Experimental results

RbAuCl3Br was studied experimentally, and its density equals 4.25 g/cm³.
CoCrO4 (298 K) was studied experimentally, and its density equals 4 g/cm³.
Se (hexagonal, solid at melting point, 493 K) was studied experimentally, and its density equals 4.69 g/cm³.
As measured, Ca5Si2O7(CO3)2 (P21/c, tilleyite, calculated from X-ray cell) is found to have a density of 2.87 g/cm³.
As measured, Mn2(SO4)3 (powder, printed as specific gravity) is found to have a density of 3.24 g/cm³.
As measured, CrBr2 (monoclinic) is found to have a density of 4.36 g/cm³.
As measured, Al2Si2O5(OH)4 (kaolinite, 298 K) is found to have a density of 2.63 g/cm³.
TlBr was studied experimentally, and its density equals 7.54 g/cm³.